Reported measurements

formula & method & band gap [eV] \\
\hline
Si (indirect, microcrystalline, 298 K) & experiment & 1.1 \\
CdS (direct, 0 K) & experiment & 2.58 \\
CdGeAs2 (0 K) & experiment & 0.53 \\
AlSb (F-43m, zincblende) & experiment & 1.72 \\
GaN (300 K) & experiment & 3.39 \\
AlAs (indirect, 4 K) & experiment & 2.36 \\
SbSI (film) & experiment & 1.96 \\
GaTe (monoclinic, direct) & experiment & 1.8 \\
AlN (P63mc, wurtzite, direct, assuming 75 meV exciton binding energy, excitonic absorption edge, 300 K) & experiment & 6.28 \\
CuInS2 (I-42d, chalcopyrite, direct, 298 K) & experiment & 1.5 \\
GaAs (from conductivity slope or optical absorption edge, not stated which, 298 K) & experiment & 1.4 \\
GaAs (n-type, net donors 1e16 cm-3) & experiment & 1.43 \\
In0.52Al0.48As (film, band-edge PL peak energy, epilayer on InP, photoluminescence, 10 K) & experiment & 1.58 \\
GaAs0.95Sb0.05 (film, photoemission, 300 K) & experiment & 1.33 \\
GaN (P63mc, wurtzite) & experiment & 3.51 \\
CuInS2 (film, n-type, photovoltage spectrum) & experiment & 1.45 \\